Laboratory data

In the laboratory, Co (at 1600 nm) shows a reflectance of 81 %.